Values from experiment

As measured, CaB6 (Pm-3m, CaB6 type) is found to have a unit cell of a = 4.148 Å. Dy(OH)2Cl (2s orthorhombic Ln(OH)2Cl type) was studied experimentally, and its unit cell equals a = 6.24 Å, b = 3.65 Å, c = 12.62 Å.